## Yb (293 K)
Experimental results
density: 6.977 g/cm³

## ZnS (F-43m, sphalerite)
Experimental results
density: 4.089 g/cm³

## SiO2 (low cristobalite (called β in source))
Experimental results
density: 2.32 g/cm³

## CdPr2S4 (I-43d, Th3P4 type, experimental density)
Experimental results
density: 5.34 g/cm³

## IrF6
Experimental results
density: 4.8 g/cm³

## Mn3(AsO4)(OH)4 (flinkite, natural mineral, specific gravity)
Experimental results
density: 3.87 g/cm³

## MgSiO3 (P21/c, clinoenstatite, calculated from unit cell)
Experimental results
density: 3.19 g/cm³

## C (amorphous, film, diamond-like carbon, sp3 content 85%)
Experimental results
density: 3 g/cm³

## Mn3Al2(SiO4)3 (Ia-3d, garnet)
Experimental results
density: 4.197 g/cm³

## Mg2Al4O6SiO4 (sapphirine)
Experimental results
density: 3.49 g/cm³

## Ca5(AsO3OH)2(AsO4)2(H2O)9 (P21/c, guerinite)
Experimental results
density: 2.76 g/cm³

## Pt0.908Ru0.092 (293 K)
Experimental results
density: 20.8 g/cm³